Values from experiment

compound	unit cell (measured)
Tl0.5Pb0.5Sr2Y0.5Ca0.5Cu2O7	a = 3.824 Å, c = 12.06 Å
PbTi4 (P63/mmc, Ni3Sn type)	a = 5.97 Å, c = 4.84 Å
PdSb3 (film, hexagonal, approximate composition)	a = 7.59 Å, c = 43.2 Å
C (rhombohedral graphite)	a = 2.456 Å, c = 10.044 Å
Al4.66Si1.34O9.67 (mullite)	a = 7.55 Å, b = 7.688 Å
Ni (ground state)	a = 3.51 Å
K2AuSb (powder, orthorhombic, Na2AuAs type)	a = 10.459 Å, b = 7.861 Å, c = 6.5 Å
Ni2GeO4 (Fd-3m, spinel)	a = 8.216 Å
Nd0.75Bi0.25MnO3 (powder, orthorhombic perovskite, 298 K)	a = 5.429 Å, b = 5.653 Å, c = 7.632 Å
Te (hexagonal axes)	a = 4.457 Å, c = 5.927 Å
ReSi1.75 (triclinic, 300 K)	a = 3.138 Å, b = 3.12 Å, c = 7.67 Å
UO2F2 (R-3m, UO2F2 type)	c = 15.66 Å
Ni2P (P-62m, Fe2P type, 915 degrees noted beside entry)	a = 5.864 Å, c = 3.385 Å
Nd2AlO3N (tetragonal)	a = 3.72 Å
MgNiSb (F-43m, MgAgAs type)	a = 6.048 Å
NiTe (P63/mmc, NiAs type)	a = 3.957 Å, c = 5.354 Å